Laboratory data

As measured, CdS (295 K) is found to have a band gap of 2.4 eV.

Bi2MoO6 (approximate value) was studied experimentally, and its band gap equals 2.7 eV.

NiO (direct) was studied experimentally, and its band gap equals 3.6 eV.

ReSi1.75 (film, indirect, optical measurements, 298 K) was studied experimentally, and its band gap equals 0.15 eV.

CdS (direct, 0 K) was studied experimentally, and its band gap equals 2.56 eV.

CdS (film, chemical-bath-deposited buffer layer, chemical bath deposition) was studied experimentally, and its band gap equals 2.4 eV.

WSe2 (layer-type structure) was studied experimentally, and its band gap equals 1.2 eV.

CuGaSe2 (I-42d, chalcopyrite, direct, approximate) was studied experimentally, and its band gap equals 1.7 eV.

As measured, Pb9Sb22S42 (zinkenite) is found to have a band gap of 1.5 eV.

As measured, Bi2Se3 (approximate bulk gap) is found to have a band gap of 0.3 eV.

As measured, CdSe (direct) is found to have a band gap of 1.83 eV.

InAs (F-43m, zincblende, direct) was studied experimentally, and its band gap equals 0.34 eV.